{"formula": "ZnS (eps11, unclamped, at 10 kHz, 77 K)", "source": "experimental", "static permittivity": 8.1}